## BaZrO3 (Pm-3m, powder, cubic perovskite, doped with 5% Eu)
Measured results
unit cell: a = 4.198 Å

## Ca19In8N7 (powder, cubic)
Measured results
unit cell: a = 14.716 Å

## La0.95Tb0.05NbO4 (powder, monoclinic)
Measured results
unit cell: a = 5.551 Å, b = 11.49 Å, c = 5.195 Å

## Tl2SiF6 (J1_1 (K2PtCl6 type))
Measured results
unit cell: a = 8.6 Å

## WTe2 (orthorhombic WTe2 type)
Measured results
unit cell: c = 14.028 Å

## NaSn1.8W0.2(PO4)3 (R-3, powder, NZP type)
Measured results
unit cell: a = 8.515 Å, c = 22.432 Å

## Na7.3(CO3)Al6Si6O24 (P63, cancrinite type)
Measured results
unit cell: a = 12.659 Å, c = 5.153 Å

## Fe(NH3)6(BF4)2 (Fm-3m, K2PtCl6 type (J1_1))
Measured results
unit cell: a = 11.36 Å

## LiNbO3 (R3c, trigonal R3c, 298 K)
Measured results
unit cell: a = 5.147 Å, c = 13.856 Å

## ThAs2 (orthorhombic ZrAs2 type, low-temperature form)
Measured results
unit cell: a = 7.29 Å, b = 9.78 Å, c = 4 Å

## BaCoO2.60 (P63/mmc, 12H)
Measured results
unit cell: c = 28.545 Å

## CoFe2O4 (Fd-3m, spinel)
Measured results
unit cell: a = 8.367 Å